Si3N4 (isotropic average) by measurement -> shear modulus 123 GPa
Al4.68Si1.32O9.66 (Pbam, ceramic, mullite, 0.6% porosity) by measurement -> shear modulus 86.91 GPa
Ag (zero-point value, 0 K) by measurement -> shear modulus 31.09 GPa
Al (polycrystal, 99.996% Al, annealed) by measurement -> shear modulus 26.5 GPa